Measured properties

formula	Curie-Weiss temperature (measured) [K]
TlCr3S5 (powder)	-259
PrNi2P2	12
UCu5 (F-43m, AuBe5 type)	-260
U0.7Gd0.3Ga2 (P6/mmm, AlB2 type)	34